{"formula": "Ba0.6Sr0.4TiO3 (film)", "source": "experimental", "optical gap [eV]": 3.6}
{"formula": "ZnO (film, approximate; excitonic absorption edge, c-axis film on a-plane sapphire, optical transmittance, 298 K)", "source": "experimental", "optical gap [eV]": 3.3}
{"formula": "CuSbS2 (film, direct, p-type, chemical bath deposited, annealed 400 C)", "source": "experimental", "optical gap [eV]": 1.5}
{"formula": "As (amorphous, film)", "source": "experimental", "optical gap [eV]": 1.1}